Reported measurements

When ZnFe2O4 (spinel, 1073 K) is measured, the linear thermal expansion coefficient is 7 10⁻⁶/K. Researchers measured Bi4(SiO4)3 (ceramic, tape sintered at 900 C) and found that its linear thermal expansion coefficient is 7.09 10⁻⁶/K. When LiF is measured, the linear thermal expansion coefficient is 34.2 10⁻⁶/K. Researchers measured HfO2 (ceramic, typical insulator ceramic, 298 to 573 K) and found that its linear thermal expansion coefficient is 6.5 10⁻⁶/K. When LiNbO3 (along c) is measured, the linear thermal expansion coefficient is 4.1 10⁻⁶/K. When Ca2RuO3.74 (orthorhombic, one third of unit-cell volume expansion, 135 to 345 K) is measured, the linear thermal expansion coefficient is -17 10⁻⁶/K. When MnAl2O4 (spinel, 1073 K) is measured, the linear thermal expansion coefficient is 7.9 10⁻⁶/K. When TaB2 is measured, the linear thermal expansion coefficient is 8.5 10⁻⁶/K. Researchers measured ThSiO4 (β, monoclinic, along a, 873 K) and found that its linear thermal expansion coefficient is 7.8 10⁻⁶/K. When (ZrO2)0.97(Y2O3)0.03 (ceramic, tetragonal) is measured, the linear thermal expansion coefficient is 10.5 10⁻⁶/K. When U (orthorhombic, along b, 293 K) is measured, the linear thermal expansion coefficient is 0.5 10⁻⁶/K. When SiC (F-43m, 3C) is measured, the linear thermal expansion coefficient is 3.28 10⁻⁶/K.